Laboratory data

By experiment, one obtains for Gd3Ga5O12 (Ia-3d, garnet, undoped, approximate) a linear thermal expansion coefficient of 7 10⁻⁶/K.

By experiment, one obtains for CsI (Pm-3m, CsCl structure, 300 K) a linear thermal expansion coefficient of 46.6 10⁻⁶/K.

Measurements on Mo2C yield a linear thermal expansion coefficient of 8.05 10⁻⁶/K.

Measurements on CdTe (300 K) yield a linear thermal expansion coefficient of 5.5 10⁻⁶/K.

Measurements on Al2O3 (α, along c, 293 K) yield a linear thermal expansion coefficient of 5.8 10⁻⁶/K.

Measurements on YPO4 (I41/amd, zircon, 293 to 1273 K) yield a linear thermal expansion coefficient of 6.2 10⁻⁶/K.

By experiment, one obtains for Ti2InC a linear thermal expansion coefficient of 9.5 10⁻⁶/K.

By experiment, one obtains for H2O (P63/mmc, ice I (hexagonal), 273 K) a linear thermal expansion coefficient of 58.9 10⁻⁶/K.

Measurements on VOCl (along a, 78 to 300 K) yield a linear thermal expansion coefficient of 8.1 10⁻⁶/K.

Measurements on Mo (typical value, 298 K) yield a linear thermal expansion coefficient of 4.9 10⁻⁶/K.

By experiment, one obtains for Sb (average over crystal axes, 800 K) a linear thermal expansion coefficient of 11.8 10⁻⁶/K.

Measurements on Al2TiO5 (pseudobrookite, Cmcm setting, along b, 293 to 1293 K) yield a linear thermal expansion coefficient of 11.8 10⁻⁶/K.